## Ba0.5Sr0.5PrCo1.5Fe0.5O6 (double perovskite, oxygen-deficient (O6-delta), wide-range average, may include chemical expansion, 298 to 1173 K)
Experimental results
linear thermal expansion coefficient: 21 10⁻⁶/K

## Mg (P63/mmc, hcp)
Experimental results
linear thermal expansion coefficient: 24 10⁻⁶/K

## CaSO4(H2O)2 (gypsum, principal value perpendicular to b, along principal axis 1, 298 to 373 K)
Experimental results
linear thermal expansion coefficient: 1.6 10⁻⁶/K

## Y (polycrystal, 298 to 873 K)
Experimental results
linear thermal expansion coefficient: 9.3 10⁻⁶/K

## BeAl2O4 (chrysoberyl, along principal axis 3 of 3)
Experimental results
linear thermal expansion coefficient: 5.2 10⁻⁶/K

## Bi2V0.9Cu0.1O5.5 (ceramic, oxygen-deficient, O5.5-delta, 300 to 730 K)
Experimental results
linear thermal expansion coefficient: 15 10⁻⁶/K

## Be (hexagonal, along a, 300 K)
Experimental results
linear thermal expansion coefficient: 12 10⁻⁶/K

## Cr2N (approximate, 477 to 700 K)
Experimental results
linear thermal expansion coefficient: 8.1 10⁻⁶/K

## SrI2 (SrI2-I orthorhombic, along c)
Experimental results
linear thermal expansion coefficient: 9.2 10⁻⁶/K

## Sb (in the basal plane, 293 to 473 K)
Experimental results
linear thermal expansion coefficient: 8.4 10⁻⁶/K

## PbMoO4 (scheelite, along c, 298 K)
Experimental results
linear thermal expansion coefficient: 26 10⁻⁶/K

## Zr0.913Y0.087O1.957 (film, tetragonal, plasma-sprayed porous coating, annealed 100 h at 500 C, approximate mean, 293 to 1273 K)
Experimental results
linear thermal expansion coefficient: 13 10⁻⁶/K

## GaAs
Experimental results
linear thermal expansion coefficient: 6.7 10⁻⁶/K

## TiN (293 to 1273 K)
Experimental results
linear thermal expansion coefficient: 9.3 10⁻⁶/K

## SiC (ceramic, commercial seal-face grade, density 3.1 g/cm3)
Experimental results
linear thermal expansion coefficient: 4.3 10⁻⁶/K

## Cu3(CO3)2(OH)2 (azurite, from principal values, along c, 298 K)
Experimental results
linear thermal expansion coefficient: 5 10⁻⁶/K

## Mn (298 K)
Experimental results
linear thermal expansion coefficient: 22 10⁻⁶/K

## NiAl (298 K)
Experimental results
linear thermal expansion coefficient: 14 10⁻⁶/K

## CsNaCaTh(Si8O20) (tetragonal, along c, 298 K)
Experimental results
linear thermal expansion coefficient: 37 10⁻⁶/K

## Cs0.89Fe3.9Si3.08Al0.02O10(OH)2 (Cs-tetra-ferri-annite, along c, 296 to 708 K)
Experimental results
linear thermal expansion coefficient: 31 10⁻⁶/K

## CdS (P63mc, wurtzite, along c, 300 K)
Experimental results
linear thermal expansion coefficient: 3 10⁻⁶/K

## Cu
Experimental results
linear thermal expansion coefficient: 16 10⁻⁶/K

## Cr2B (298 K)
Experimental results
linear thermal expansion coefficient: 14 10⁻⁶/K

## Ca (500 K)
Experimental results
linear thermal expansion coefficient: 26 10⁻⁶/K

## FeAl2O4 (298 to 1273 K)
Experimental results
linear thermal expansion coefficient: 8.6 10⁻⁶/K

## Mg (hcp, 273 to 373 K)
Experimental results
linear thermal expansion coefficient: 26 10⁻⁶/K

## OsO2 (P42/mnm, rutile, along c, 683 K)
Experimental results
linear thermal expansion coefficient: 0 10⁻⁶/K

## Ce2S3
Experimental results
linear thermal expansion coefficient: 13 10⁻⁶/K

## KCl0.78Br0.22
Experimental results
linear thermal expansion coefficient: 39 10⁻⁶/K

## Mn (α-Mn, 273 to 373 K)
Experimental results
linear thermal expansion coefficient: 22 10⁻⁶/K

## InSe (along c, 200 K)
Experimental results
linear thermal expansion coefficient: 11 10⁻⁶/K

## Ru (in the basal plane, 823 K)
Experimental results
linear thermal expansion coefficient: 7.6 10⁻⁶/K